Measured properties

## Pb3In6.67S13 (monoclinic)
Experimental results
unit cell: a = 38.129 Å

## CdNd2S4 (I-43d, Th3P4 type)
Experimental results
unit cell: a = 8.64 Å

## Fe7S8 (4C monoclinic pyrrhotite, Fe7+xS8, 46.4-47.3 at.% Fe)
Experimental results
unit cell: a = 11.9 Å, b = 6.87 Å, c = 22.88 Å

## AlPO4 (C8 (quartz type))
Experimental results
unit cell: a = 4.9 Å

## FeAs (westerveldite, Pnam setting)
Experimental results
unit cell: a = 5.44 Å, b = 6.026 Å, c = 3.371 Å

## Cu (Fm-3m, fcc, printed as angstrom, probably old kX scale, 293 K)
Experimental results
unit cell: a = 3.607 Å

## UInPt (P-62m, Fe2P type)
Experimental results
unit cell: c = 4.055 Å

## CuDy3SiSe7 (hexagonal)
Experimental results
unit cell: c = 6.019 Å

## Ag2GeS3 (orthorhombic)
Experimental results
unit cell: c = 6.342 Å

## BaSc2(SeO3)4 (triclinic cell)
Experimental results
unit cell: a = 5.37 Å, b = 7.1 Å, c = 7.917 Å

## PuF3 (LaF3 type)
Experimental results
unit cell: a = 7.092 Å, c = 7.24 Å

## Br2Sb3F16
Experimental results
unit cell: a = 13.58 Å, b = 7.71 Å, c = 14.33 Å

## PrBiTe3 (R-3m, Bi2Te2S type)
Experimental results
unit cell: a = 4.2 Å, c = 31.06 Å

## Al2Si2O5(OH)4(H2O)2 (halloysite)
Experimental results
unit cell: a = 5.13 Å, b = 8.9 Å

## CsFeF4 (α, orthorhombic, 298 K)
Experimental results
unit cell: b = 7.78 Å

## Ag2In2GeSe6
Experimental results
unit cell: a = 12.692 Å, b = 7.492 Å, c = 12.644 Å